GaAs (sputtered contact, with TaSi) was studied experimentally, and its Schottky barrier for electrons equals 0.78 eV.
As measured, In0.46Ga0.54P (film, zero-bias barrier extrapolated to 0 K, chemically etched surface with interface layer, with In) is found to have a Schottky barrier for electrons of 0.75 eV.